Reported measurements

| composition | unit cell, experimental |
|---|---|
| Zn(ClO2)2(H2O)2 (monoclinic) | a = 8.67 Å, b = 6.88 Å, c = 9.38 Å |